Values from experiment

[measured] ZnFe2O4 (Fd-3m, spinel, extrapolated to zero pressure): volume thermal expansion coefficient = 28 10⁻⁶/K
[measured] ZrW2O8 (10 to 300 K): volume thermal expansion coefficient = -27 10⁻⁶/K
[measured] CaFeSi2O6 (C2/c, hedenbergite, 297 to 1273 K): volume thermal expansion coefficient = 30 10⁻⁶/K
[measured] MgAl2O4 (1000 K): volume thermal expansion coefficient = 29 10⁻⁶/K
[measured] NaI: volume thermal expansion coefficient = 135 10⁻⁶/K
[measured] ZnS (sphalerite, 293 to 673 K): volume thermal expansion coefficient = 24 10⁻⁶/K
[measured] Al0.2Ga0.8PO4 (C2221, powder, low-cristobalite): volume thermal expansion coefficient = 66 10⁻⁶/K
[measured] K0.883Na0.093Ca0.024Al1.024Si2.976O8 (adularia, 1073 K): volume thermal expansion coefficient = 24 10⁻⁶/K
[measured] Pb (three times linear coefficient): volume thermal expansion coefficient = 87 10⁻⁶/K
[measured] Al2SiO5 (kyanite, 298 K): volume thermal expansion coefficient = 11 10⁻⁶/K
[measured] Al (173 K): volume thermal expansion coefficient = 57 10⁻⁶/K
[measured] Mg2SiO4 (olivine (forsterite), 673 K): volume thermal expansion coefficient = 38 10⁻⁶/K